Laboratory data

Measurements on Nd3S4 yield a Curie temperature of 47 K. Measurements on Fe1.4Ge0.3Cu1.3O4 (approximate) yield a Curie temperature of 700 K. By experiment, one obtains for YbPdCu4 (F-43m, C15b (AuBe5 type)) a Curie temperature of 0.8 K. Measurements on GdNi (listed as T_C or temperature of peak magnetocaloric effect) yield a Curie temperature of 71 K. Measurements on Fe0.888Zn0.112 (polycrystal, bcc) yield a Curie temperature of 981.3 K. By experiment, one obtains for Au4V (ordered, annealed) a Curie temperature of 52 K. By experiment, one obtains for Co0.3Zn0.7Fe2O4 (Fd-3m, spinel) a Curie temperature of 355 K. Measurements on Gd2Fe16CoN2.8 (R-3m, powder, Th2Zn17 type) yield a Curie temperature of 823 K. Measurements on EuS0.5Se0.5 yield a Curie temperature of 9.63 K. Measurements on La0.95K0.05MnO3 (made by pyrophoric method) yield a Curie temperature of 264 K. Measurements on Co (fcc, approximate value) yield a Curie temperature of 1400 K. Measurements on Mn3O4 (I41/amd, hausmannite) yield a Curie temperature of 41.8 K. By experiment, one obtains for Fe3O4 a Curie temperature of 858 K. Measurements on Co (γ, fcc) yield a Curie temperature of 1394 K. By experiment, one obtains for TiBe1.8Cu0.2 a Curie temperature of 7.8 K. Measurements on La0.65Sm0.05Ca0.3MnO3 yield a Curie temperature of 182 K.